Laboratory data

According to lab measurements, Ba6Nb4TiO18 (ceramic, microwave frequency) has a static permittivity of 43. In the laboratory, GaN (wurtzite, 298 K) shows a static permittivity of 9.